Values from experiment

composition & method & saturation magnetostriction [10⁻⁶] \\
\hline
Fe0.942Si0.058 (bcc, along [111]) & experiment & -5 \\
CoFe2O4 (spinel, along [100]) & experiment & -590 \\
Mn0.98Fe1.86O4 (along [111], 300 K) & experiment & -1 \\
Ni50Fe50 & experiment & 25 \\
Fe80Si6B6C8 (amorphous, melt-quenched ribbon, 298 K) & experiment & 32 \\
MnFe2O4 (polycrystal, cubic) & experiment & -5 \\
Fe72Cr8P13C7 (amorphous) & experiment & 10 \\
Fe0.789Cr0.211 (along [100], 293 K) & experiment & 52 \\
Mn0.85Fe2.15O4 (along [100], 300 K) & experiment & -14 \\
Yb3Fe5O12 (Ia-3d, garnet, along [100], 196 K) & experiment & 5 \\
Fe3O4 (saturation, along [100], 293 K) & experiment & -20 \\
Ni (along [111], 298 K) & experiment & -25 \\
Mn0.6Zn0.3Fe2.1O4 (along [111], 298 K) & experiment & 14 \\
Fe62Co19Ga19 (film, on glass, (110) textured) & experiment & 70 \\
Fe40Ni38B18Mo4 (amorphous) & experiment & 8 \\
Y3Fe4.81Al0.19O12 (garnet, along [111], 77 K) & experiment & -6.1 \\